Laboratory data

Ag8GeS6 (cubic) by measurement -> unit cell a = 10.706 Å
ZrH (γ (fct)) by measurement -> unit cell a = 4.59 Å, c = 4.97 Å